Laboratory data

By experiment, one obtains for Ce5Si3 (load 40-100 g) a microindentation hardness of 597 kgf/mm².

By experiment, one obtains for LiSrAlF6 (Cr-doped laser crystal) a microindentation hardness of 197 kgf/mm².

By experiment, one obtains for Sb a microindentation hardness of 70 kgf/mm².

Measurements on NbN (Fm-3m, NaCl type) yield a microindentation hardness of 1400 kgf/mm².

By experiment, one obtains for MoB (α, tetragonal) a microindentation hardness of 2350 kgf/mm².

By experiment, one obtains for ZrB2 (P6/mmm, C32) a microindentation hardness of 2200 kgf/mm².

By experiment, one obtains for CrP (orthorhombic) a microindentation hardness of 632 kgf/mm².

By experiment, one obtains for NiSi (293 K) a microindentation hardness of 400 kgf/mm².